Reported measurements

composition, source, saturation magnetisation [T]
"Co0.82Cr0.18 (P63/mmc, film, hcp, 17 nm film on Si, 298 K)", measured, 0.88
"Y3Fe5O12 (Ia-3d, garnet, 0 K)", measured, 0.24
"Fe4N (film, γ', 170 nm polycrystalline film on Si)", measured, 1.9
MnBi, measured, 0.85
"Y3Fe5O12 (Ia-3d, garnet)", measured, 0.18
"Gd24Fe76 (amorphous, film)", measured, 0.006
"NiFe2O4 (spinel, 293 K)", measured, 0.32
"BaBi0.45(CoTi)1.2Fe9.15O19 (ceramic, M-type hexaferrite, bulk ceramic sintered at 900 C, not fully dense, fields up to 15 kOe, 298 K)", measured, 0.33
MnAs (293 K), measured, 0.84
"Co2FeAl (film, approximate value)", measured, 1.3
Fe0.757Si0.142Al0.074Ni0.027 (saturation induction), measured, 1.6
"Fe0.311Ni0.444Co0.245 (45 wt% Ni, 25 wt% Co, 298 K)", measured, 1.6
"Sm0.55Tb0.45FeO3 (orthoferrite, weak net moment)", measured, 0.011
Co68Cr20Pt12 (300 K), measured, 0.63
"BaMg2Fe16O27 (W-type hexaferrite, 300 K)", measured, 0.44
"Ni (Fm-3m, fcc, spontaneous, 300 K)", measured, 0.61
"Sm1.8Gd0.2Co15Mn2 (from emu/g using estimated density, 15 kOe maximum field, 300 K)", measured, 1.1
"Li0.5Fe2.5O4 (Fd-3m, spinel, 298 K)", measured, 0.41
"BaFe12O19 (ceramic, strongly textured, 100% goethite precursor)", measured, 0.38
"Au2MnAl (low temperature, T to 0 K)", measured, 0.41
Fe, measured, 2.1
"Fe2O3 (γ (maghemite, defect spinel))", measured, 0.51
Ni (293 K), measured, 0.62
Fe50Co50, measured, 2.5
ErFeO3 (orthorhombically distorted perovskite), measured, 0.0081
"Y3In0.55Fe4.45O12 (garnet, 293 K)", measured, 0.17
"Fe2.4Ti0.6O4 (titanomagnetite, 298 K)", measured, 0.16
"Ni0.44Fe0.56 (film, nominal Ni45Fe55, taken as wt%)", measured, 1.7
Fe (99.95 wt% Fe), measured, 2.1
"Ba3Co2Fe24O41 (Z-type hexaferrite, 293 K)", measured, 0.34
"BaCo2Fe16O27 (P63/mmc, W-type hexaferrite)", measured, 0.4
Fe2O3 (maghemite (γ)), measured, 0.52